CsCuFeF6 (cubic) by measurement -> unit cell a = 10.38 Å
LiCrTiO4 (Fd-3m, powder, spinel, 298 K) by measurement -> unit cell a = 8.314 Å
Se (β (monoclinic)) by measurement -> unit cell a = 12.766 Å, b = 8.056 Å, c = 9.269 Å
CaB3O5(OH) (fabianite) by measurement -> unit cell a = 6.593 Å, b = 10.488 Å, c = 6.365 Å
CuAu (Fm-3m, A1) by measurement -> unit cell a = 3.872 Å
Pu (γ, 486 K) by measurement -> unit cell a = 3.161 Å, b = 5.763 Å, c = 10.144 Å
Cu0.5In2.5S4 (spinel) by measurement -> unit cell a = 10.698 Å
Ca6(Al12Si18O60)(H2O)36 (cowlesite, natural, Goble, Oregon) by measurement -> unit cell a = 11.27 Å, b = 15.25 Å, c = 12.61 Å
CaAl2Si6O16(H2O)4 (yugawaralite) by measurement -> unit cell b = 13.997 Å
ZrSe1.865 (powder) by measurement -> unit cell a = 3.769 Å, c = 6.147 Å
PuF3 (tysonite, cell with 2 formula units) by measurement -> unit cell a = 4.09 Å, c = 7.24 Å
ZnTm2S4 (olivine type) by measurement -> unit cell a = 13.308 Å